Researchers measured Ni and found that its Curie temperature is 625 K. When Sr2ScO3CoAs (polycrystal) is measured, the Curie temperature is 48 K. Researchers measured CrTe (film) and found that its Curie temperature is 343 K. When EuO (Fm-3m, rock-salt, undoped) is measured, the Curie temperature is 69.3 K. When Pr0.7Ca0.3MnO3 is measured, the Curie temperature is 105 K. Researchers measured Gd3Fe5O12 (Ia-3d, garnet, ferrimagnetic ordering, printed as Neel temperature) and found that its Curie temperature is 564 K. When FeCr2S4 is measured, the Curie temperature is 177 K. Researchers measured Sm1.11Fe4B4 and found that its Curie temperature is 36 K.